Reported measurements

Experiment gives SiO2 (amorphous, 298 K) a heat capacity of 46.8 J/(mol K).